Reported measurements

## Ru0.89Ni0.11As (Pnma, ruthenarsenite, calculated from X-ray cell)
Experimental results
density: 10 g/cm³

## La3S4
Experimental results
density: 5.34 g/cm³

## TeBr4 (monoclinic)
Experimental results
density: 4.3 g/cm³

## CaF2 (Fm-3m, fluorite, 298 K)
Experimental results
density: 3.1792 g/cm³